- BaTiO3 (tetragonal, 298 K): piezoelectric coefficient d33 (measured) 85.7 pC/N
- BaTiO3 (ceramic, 3 at.% Li-doped, 96.9% dense): piezoelectric coefficient d33 (measured) 260 pC/N
- Bi0.5Na0.35K0.15TiO3 (ceramic, tetragonal perovskite, poled, small La2O3 addition): piezoelectric coefficient d33 (measured) 155 pC/N
- K0.5Na0.5NbO3 (ceramic, atmosphere sintered, 97.56% dense): piezoelectric coefficient d33 (measured) 120 pC/N
- Na0.9Ba0.1Nb0.9Ti0.1O3 (ceramic, perovskite, 298 K): piezoelectric coefficient d33 (measured) 147 pC/N
- K0.5Na0.5NbO3 (film, effective value, substrate-clamped film on Pt/Ti/SiO2/Si, 298 K): piezoelectric coefficient d33 (measured) 61 pC/N
- PbNb2O6 (orthorhombic tungsten bronze, bulk): piezoelectric coefficient d33 (measured) 57 pC/N
- Na0.5K0.5NbO3 (ceramic, conventionally sintered): piezoelectric coefficient d33 (measured) 80 pC/N
- Li2B4O7: piezoelectric coefficient d33 (measured) 24 pC/N
- (Bi0.5Na0.5TiO3)0.805(Bi0.5K0.5TiO3)0.18(BiCrO3)0.015: piezoelectric coefficient d33 (measured) 168 pC/N
- Na0.45Bi0.475K0.025Ba0.05TiO3 (ceramic, perovskite, poled ceramic, sol-gel route, 298 K): piezoelectric coefficient d33 (measured) 213 pC/N
- GaN: piezoelectric coefficient d33 (measured) 4.5 pC/N